## Ca4Na2Al4(PO4)4O2F6(H2O)5 (P21/m, morinite, calculated from lattice constants)
Lab-measured results
density: 2.911 g/cm³

## BaCd11 (I41/amd, BaCd11 type, X-ray density)
Lab-measured results
density: 8.15 g/cm³